Values from experiment

## NaCl (polycrystal, rock salt, natural rock salt pressed at 8000 atm, 83 K)
Experimental results
thermal conductivity: 18 W/(m K)

## Cu (technical conductor grade)
Experimental results
thermal conductivity: 372 W/(m K)

## SiC (ceramic, hot pressed)
Experimental results
thermal conductivity: 110 W/(m K)

## Be (polycrystal, cross-rolled sheet)
Experimental results
thermal conductivity: 173 W/(m K)

## MgO (298 K)
Experimental results
thermal conductivity: 50 W/(m K)

## Zn (473 K)
Experimental results
thermal conductivity: 107 W/(m K)

## K (194 K)
Experimental results
thermal conductivity: 112 W/(m K)

## H2 (solid, normal hydrogen, at melting point, 13.947 K)
Experimental results
thermal conductivity: 0.9 W/(m K)

## TiC0.88 (70 K)
Experimental results
thermal conductivity: 27 W/(m K)

## C (monolayer, graphene, in the basal plane, 500 K)
Experimental results
thermal conductivity: 710 W/(m K)

## AlN (340 ppm oxygen, 300 K)
Experimental results
thermal conductivity: 285 W/(m K)

## Nb (773 K)
Experimental results
thermal conductivity: 58.6 W/(m K)

## TiB2 (ceramic, 373 K)
Experimental results
thermal conductivity: 70 W/(m K)

## Cu2SiS3 (high-temperature modification, sample with excess S)
Experimental results
thermal conductivity: 2.3 W/(m K)

## Ni (commercially pure nickel (Ni 200), 473 K)
Experimental results
thermal conductivity: 61.6 W/(m K)

## Gd3Ga5O12 (201 K)
Experimental results
thermal conductivity: 12.5 W/(m K)

## Be2C (293 K)
Experimental results
thermal conductivity: 26 W/(m K)

## H2O (P63/mmc, ice Ih, 273.15 K)
Experimental results
thermal conductivity: 2.2 W/(m K)

## TiN (typical value, 373.2 K)
Experimental results
thermal conductivity: 25 W/(m K)

## Ni0.78Cr0.22 (approximate, alloy composition given in wt%, 973 K)
Experimental results
thermal conductivity: 23 W/(m K)

## Nb2AlC (211 MAX phase, 298 K)
Experimental results
thermal conductivity: 29 W/(m K)

## Au (273 to 373 K)
Experimental results
thermal conductivity: 305 W/(m K)

## Zr0.5Hf0.5CoSb0.8Sn0.2 (F-43m, half-Heusler, MgAgAs type, p-type, total, 1000 K)
Experimental results
thermal conductivity: 3.6 W/(m K)

## Ce (293 K)
Experimental results
thermal conductivity: 10.89 W/(m K)

## B4C (ceramic, 11B-enriched, 97% dense, 1460 K)
Experimental results
thermal conductivity: 10 W/(m K)

## Cu (typical value, 298 K)
Experimental results
thermal conductivity: 380 W/(m K)

## ZrBe13 (cubic, 1033 K)
Experimental results
thermal conductivity: 36.3 W/(m K)

## Mo (673 K)
Experimental results
thermal conductivity: 123 W/(m K)

## Fe2SiO4 (Pnma, fayalite)
Experimental results
thermal conductivity: 3.16 W/(m K)

## Al2O3 (ceramic, 99.9% purity, 293 K)
Experimental results
thermal conductivity: 40 W/(m K)

## Au0.504Ag0.496 (approximate; composition converted from weight percent, 373 K)
Experimental results
thermal conductivity: 89 W/(m K)

## KAlSi3O8 (powder, adularia, bulk mineral average, from water-saturated powder)
Experimental results
thermal conductivity: 2.05 W/(m K)